Values from experiment

| formula | unit cell, experimental |
|---|---|
| Na2UF6 (β2) | a = 5.95 Å, c = 3.74 Å |
| Pd3Si (cementite (D011)) | a = 5.735 Å, b = 7.555 Å, c = 5.26 Å |
| ErFe2B2 (I4/mmm, ThCr2Si2 type, 298 K) | a = 3.515 Å, c = 9.387 Å |
| Ga (A11 type) | a = 4.52 Å, b = 4.51 Å, c = 7.64 Å |
| TiO (fcc) | a = 4.177 Å |
| PbTe (Fm-3m, altaite, B1) | a = 6.438 Å |
| Nd3O4Br (powder) | a = 12.223 Å, b = 12.079 Å, c = 4.179 Å |
| Cs2Nb4O11 (high-temperature orthorhombic Imma, 450 K) | a = 7.473 Å, b = 28.952 Å, c = 10.508 Å |
| Nd6Al3.33S14 (Ce6Al3.33S14 type) | c = 6.07 Å |
| K2Pt(OH)6 (R-3, Na2Sn(OH)6 type) | c = 12.892 Å |
| TlClO4 (NaCl type (radical centres), high-temperature form, above 266 C) | a = 7.7 Å |
| Hg (hR1, hexagonal axes) | a = 3.47 Å |
| FeAsO4(H2O)2 (scorodite) | b = 8.96 Å |
| U (α, 573 K) | a = 2.875 Å, b = 5.863 Å, c = 4.985 Å |
| Al2Si2O5(OH)4 (kaolinite) | a = 5.153 Å, b = 8.941 Å, c = 7.403 Å |
| RbTb2Fe4As4O2 (I4/mmm, 12442) | a = 3.89 Å, c = 31.277 Å |
| Eu2(OH)4SO4 (powder) | a = 13.875 Å, b = 3.684 Å, c = 6.298 Å |
| IF4Sb2F11 | a = 8.52 Å, b = 14.82 Å, c = 9.98 Å |
| Ni2P (P-62m, Fe2P type, annealed at 850 C, multiphase sample) | c = 3.389 Å |
| Ti2O (P-3m1, anti-CdI2 type, 298 K) | c = 4.845 Å |
| Bi2S3 (bismuthinite) | a = 11.25 Å, b = 3.97 Å, c = 11.115 Å |
| ZnGa2Te4 (tetragonal) | a = 8.364 Å |
| Mg24Y5 | a = 11.257 Å |
| Mg1.71Fe0.18Al0.01H0.33Si0.96O4 (wadsleyite II, hydrous, 2.1 wt% H2O) | a = 5.688 Å, b = 28.924 Å, c = 8.238 Å |